Laboratory data

As measured, GaAs (at 308 nm) is found to have a reflectance of 42 %.